Cu (for Cu) by measurement -> activation energy of diffusion 2.16 eV
CsCl (powder, α, for Cl, 738 to 893 K) by measurement -> activation energy of diffusion 1.56 eV
GaAs (for Co, 1073 to 1273 K) by measurement -> activation energy of diffusion 2.5 eV
Si (intrinsic, for B) by measurement -> activation energy of diffusion 3.6 eV
SiC (P63mc, 6H, p-type, 600 ppm Al, for C, 2126 to 2333 K) by measurement -> activation energy of diffusion 6.114 eV
GaAs (film, value at n = ni; D scales as (n/ni)^2, n-type, for Si) by measurement -> activation energy of diffusion 3.9 eV
Zr2PdH3.2 (LT, orthorhombic, high-temperature limit, non-Arrhenius below, for H, 470 to 544 K) by measurement -> activation energy of diffusion 0.63 eV
Na (bcc, self-diffusion, for Na) by measurement -> activation energy of diffusion 0.365 eV